Reported measurements

- Na2SiO3(H2O)5 (P-1, triclinic): density (measured) 1.75 g/cm³